Measured properties

[experimental] GaAs (Cr-related centre, electron emission activation energy, for Cr): defect level below the conduction band = 0.61 eV
[experimental] SiC (P63mc, 4H, acceptor, isolated substitutional V, doped by transmutation, for V): defect level below the conduction band = 0.97 eV
[experimental] Si (acceptor, -/0, for Ti): defect level below the conduction band = 0.09 eV
[experimental] GaAs (Cr2+ to Cr3+ transition, optical threshold, semi-insulating Cr- and Si-doped, for Cr, 2 K): defect level below the conduction band = 0.8 eV
[experimental] GaN (Fe-doped, semi-insulating, for Fe): defect level below the conduction band = 0.59 eV
[experimental] Si (acceptor, after irradiation, for antimony-vacancy pair (E-center)): defect level below the conduction band = 0.44 eV
[experimental] Si (electron trap, quenched, for Pt): defect level below the conduction band = 0.22 eV
[experimental] GaN (for N vacancy): defect level below the conduction band = 0.4 eV
[experimental] Si (donor, for Sr): defect level below the conduction band = 0.28 eV
[experimental] Si (double donor, Te0 (neutral), substitutional, for Te): defect level below the conduction band = 0.2 eV
[experimental] Si (nitrogen-related level, as-grown float-zone n-type, for N): defect level below the conduction band = 0.57 eV
[experimental] Si (acceptor, substitutional, for Pd): defect level below the conduction band = 0.23 eV
[experimental] GaAs (donor, for As antisite (As on Ga site)): defect level below the conduction band = 0.75 eV
[experimental] SiC (P63mc, 6H, acceptor, V4+/V3+, V1/V2 level, for V): defect level below the conduction band = 0.65 eV
[experimental] Si (donor, approximate value, neutron-irradiated float-zone Si containing hydrogen, annealed, for hydrogen-associated shallow donor): defect level below the conduction band = 0.037 eV
[experimental] GaN (carbon-related deep level, for C): defect level below the conduction band = 1.35 eV